Measured properties

Ag (isotropic) by measurement -> Poisson's ratio 0.367
As2Se3 (amorphous) by measurement -> Poisson's ratio 0.288
SiC (ceramic, dense sintered, 1% open porosity) by measurement -> Poisson's ratio 0.16
SrF2 (Hill average of single-crystal elastic constants, 260 K) by measurement -> Poisson's ratio 0.288
Si (film, polycrystalline silicon) by measurement -> Poisson's ratio 0.22
LiYF4 (I41/a, scheelite, Nd-doped laser crystal) by measurement -> Poisson's ratio 0.33
Nd (α, 298 K) by measurement -> Poisson's ratio 0.281
SiO2 (amorphous, film, ion-beam sputtered, annealed at 550 C) by measurement -> Poisson's ratio 0.18
Ni (300 K) by measurement -> Poisson's ratio 0.299
C (Fd-3m, film, diamond, ultrananocrystalline film, low density, softened by grain boundaries) by measurement -> Poisson's ratio 0.201
KI by measurement -> Poisson's ratio 0.3
Au by measurement -> Poisson's ratio 0.422